Experimental results

compound & method & density [g/cm³] \\
\hline
LiLa3GeS7 (hexagonal, X-ray density) & experiment & 4.442 \\
K2S2O5 (298 K) & experiment & 2.3 \\